Laboratory data

composition, source, Seebeck coefficient [μV/K]
"C (graphite, recrystallized pyrolytic graphite, type B, along c, 298 K)", measured, -0.84
TiGe, measured, -4.9
Ni5Si2, measured, -2
"Al71Pd21Mn8 (quasicrystal, nominal composition, 300 K)", measured, 64
Ag (373 K), measured, 1.84
"Cu2GeTe3 (p-type, metallic, 298 K)", measured, 10
"Na0.7CoO2 (approximate value, metallic, 300 K)", measured, 80
LuNi2B2C (298 K), measured, -5.1